Measured properties

composition	unit cell (experimental)
Mn2SiSe4 (orthorhombic)	b = 7.75 Å
PbSnS2 (teallite)	a = 4.05 Å, b = 4.29 Å, c = 11.35 Å
Pb9Sb8S21 (semseyite, monoclinic)	a = 13.64 Å
AuPb2BiTe2S3 (buckhornite)	a = 4.092 Å